Measurements on VBr3 (R-3, BiI3 type, 90 to 293 K) yield a Curie-Weiss temperature of -20 K.
By experiment, one obtains for Co3(PO4)2 a Curie-Weiss temperature of -20 K.